Measured properties

Experiments find that LaAlO3 (cubic, cubic cell) has a unit cell of a = 3.79 Å. Experiments find that KBr (Fm-3m, powder, rock-salt) has a unit cell of a = 6.58 Å. Experiment gives HoBa2Cu3O6.13 (tetragonal) a unit cell of a = 3.86 Å, c = 11.79 Å. Experiment gives CeVO4 (I41/amd) a unit cell of a = 7.4 Å, c = 6.5 Å.